Experimental results

AgBr (for Ag) by measurement -> Frenkel pair formation energy 1.29 eV